Laboratory data

Experiments find that KNbO3 (at 632.8 nm, mm2, r42, unclamped) has a Pockels coefficient of 450 pm/V.